{"formula": "Al2O3 (sapphire)", "source": "lab-measured", "longitudinal speed of sound [km/s]": 10.86}
{"formula": "CuI (F-43m, zincblende, Hill average of single-crystal constants, 300 K)", "source": "lab-measured", "longitudinal speed of sound [km/s]": 2.797}
{"formula": "Nb (Im-3m, polycrystal, bcc, textured, <110> along BD)", "source": "lab-measured", "longitudinal speed of sound [km/s]": 5.033}
{"formula": "Mg2SiO4 (Pnma, olivine, Hill average from single-crystal elastic constants, 298 K)", "source": "lab-measured", "longitudinal speed of sound [km/s]": 8.593}
{"formula": "Bi12GeO20 (along [100], 298 K)", "source": "lab-measured", "longitudinal speed of sound [km/s]": 3.65}
{"formula": "Mg2SiO4 (Fd-3m, spinel, isotropic average from elastic moduli, 298 K)", "source": "lab-measured", "longitudinal speed of sound [km/s]": 9.81}
{"formula": "Au (along [111], 293 K)", "source": "lab-measured", "longitudinal speed of sound [km/s]": 3.39}
{"formula": "Tb", "source": "lab-measured", "longitudinal speed of sound [km/s]": 2.94}
{"formula": "Al2O3 (293 K)", "source": "lab-measured", "longitudinal speed of sound [km/s]": 10.84}
{"formula": "SiO2 (amorphous, vitreous silica)", "source": "lab-measured", "longitudinal speed of sound [km/s]": 5.95}
{"formula": "CaSO4 (anhydrite, isotropic polycrystalline average)", "source": "lab-measured", "longitudinal speed of sound [km/s]": 5.64}
{"formula": "Mg2SiO4 (isotropic average, from elastic constants, 700 K)", "source": "lab-measured", "longitudinal speed of sound [km/s]": 8.38}
{"formula": "Mg0.85Fe0.15SiO3 (pyroxene, natural crystal, En85)", "source": "lab-measured", "longitudinal speed of sound [km/s]": 7.85}
{"formula": "Sb (298 K)", "source": "lab-measured", "longitudinal speed of sound [km/s]": 3.14}
{"formula": "BaSO4 (barite)", "source": "lab-measured", "longitudinal speed of sound [km/s]": 4.49}
{"formula": "FeS2 (Pa-3, pyrite, along [001])", "source": "lab-measured", "longitudinal speed of sound [km/s]": 8.4}
{"formula": "AgBr (low temperature, LA phonon velocity near zone centre)", "source": "lab-measured", "longitudinal speed of sound [km/s]": 3.06}
{"formula": "AlN", "source": "lab-measured", "longitudinal speed of sound [km/s]": 11.27}
{"formula": "Mo (along [100], 293 K)", "source": "lab-measured", "longitudinal speed of sound [km/s]": 6.72}
{"formula": "TiO2 (P42/mnm, rutile, along [001])", "source": "lab-measured", "longitudinal speed of sound [km/s]": 10.65}
{"formula": "C (Fd-3m, diamond, along [111], 300 K)", "source": "lab-measured", "longitudinal speed of sound [km/s]": 18.5}
{"formula": "Fe2SiO4 (Pnma, polycrystal, olivine structure, bulk density 4.287 g/cm3)", "source": "lab-measured", "longitudinal speed of sound [km/s]": 6.5}
{"formula": "(Mn0.06Fe0.74Mg0.13Ca0.07)3Al2Si3O12 (Ia-3d, garnet, along [110])", "source": "lab-measured", "longitudinal speed of sound [km/s]": 8.24}
{"formula": "AlN (ceramic, sintered, 1-2% porosity, typical value)", "source": "lab-measured", "longitudinal speed of sound [km/s]": 10.45}
{"formula": "TlCl (Pm-3m, CsCl type, Hill average from single-crystal constants, 300 K)", "source": "lab-measured", "longitudinal speed of sound [km/s]": 2.276}
{"formula": "CaO (Fm-3m, polycrystal, rock salt)", "source": "lab-measured", "longitudinal speed of sound [km/s]": 8.12}
{"formula": "Ge (along [001], 300 K)", "source": "lab-measured", "longitudinal speed of sound [km/s]": 4.9138}
{"formula": "CaF2 (Hill average of single-crystal constants, 273.1 K)", "source": "lab-measured", "longitudinal speed of sound [km/s]": 6.696}
{"formula": "Fe2SiO4 (Pnma, polycrystal, olivine structure, bulk density 4.31 g/cm3)", "source": "lab-measured", "longitudinal speed of sound [km/s]": 6.74}
{"formula": "MgAl2O4 (isotropic average from single-crystal moduli, 300 K)", "source": "lab-measured", "longitudinal speed of sound [km/s]": 9.95}
{"formula": "C60 (3D-polymerized fullerite, ultrahard, quenched after synthesis at 13 GPa and 1670 K)", "source": "lab-measured", "longitudinal speed of sound [km/s]": 17}
{"formula": "C (Fd-3m, diamond, derived from measured elastic constants)", "source": "lab-measured", "longitudinal speed of sound [km/s]": 18.21}